Reported measurements

formula & method & vacancy migration energy [kJ/mol] \\
\hline
Cu2O (enthalpy, for Cu) & experiment & 50.2 \\